Reported measurements

Bi1.6Pb0.4Sr2Ca2Cu3O10 (2223, oxygen in-diffusion, flowing oxygen, nominal oxygen content, for O, 510.65 to 606.15 K) was studied experimentally, and its activation energy of diffusion equals 0.94 eV. Ni0.67Cr0.33 (fcc, for Cr) was studied experimentally, and its activation energy of diffusion equals 3 eV.